Measured properties

According to lab measurements, VC (Fm-3m, NaCl type, 2503 K) has a resistivity of 320 μΩ cm.
In the laboratory, Os (hexagonal close packed, 293 K) shows a resistivity of 9.5 μΩ cm.
According to lab measurements, Ni0.546Fe0.154Rh0.3 (Fm-3m, polycrystal, fcc) has a resistivity of 86 μΩ cm.
According to lab measurements, Zn (200 K) has a resistivity of 3.8 μΩ cm.
In the laboratory, Fe (573 K) shows a resistivity of 31 μΩ cm.
In the laboratory, Re (not corrected for thermal expansion, 2400 K) shows a resistivity of 102 μΩ cm.
According to lab measurements, TiSi2 (along a, 293 K) has a resistivity of 11 μΩ cm.
According to lab measurements, Ni (Fm-3m, fcc, 298 K) has a resistivity of 7.1 μΩ cm.
In the laboratory, Mo (200 K) shows a resistivity of 3.1 μΩ cm.
In the laboratory, Fe (electrical conductivity, 100 K) shows a resistivity of 1.2 μΩ cm.
In the laboratory, KCu4S3 (polycrystal, conductivity, pressed pellet, 298 K) shows a resistivity of 244 μΩ cm.
In the laboratory, Co2Si (Pnma, orthorhombic, approximate) shows a resistivity of 110 μΩ cm.
In the laboratory, Mo (293 K) shows a resistivity of 5.3 μΩ cm.
In the laboratory, Nb0.4Ni0.6 (amorphous) shows a resistivity of 150 μΩ cm.
According to lab measurements, Yb (polycrystal, 78.2 K) has a resistivity of 13 μΩ cm.
In the laboratory, Au (78.2 K) shows a resistivity of 0.47 μΩ cm.
In the laboratory, Rh (electrical conductivity, 273 K) shows a resistivity of 4.5 μΩ cm.
According to lab measurements, Ni (given as conductivity) has a resistivity of 7.2 μΩ cm.
In the laboratory, Sn (heading says room temperature, text says near 0 C, in the basal plane) shows a resistivity of 9.1 μΩ cm.
According to lab measurements, Tb (α, along c, 298 K) has a resistivity of 102 μΩ cm.
According to lab measurements, Pt0.779Rh0.221 (273 K) has a resistivity of 19 μΩ cm.
In the laboratory, Rh (300 K) shows a resistivity of 5 μΩ cm.
According to lab measurements, Ni0.624Fe0.176Rh0.2 (Fm-3m, polycrystal, fcc) has a resistivity of 120 μΩ cm.
According to lab measurements, C8FeCl3 (conductivity, stage 1, in the basal plane, 300 K) has a resistivity of 9.1 μΩ cm.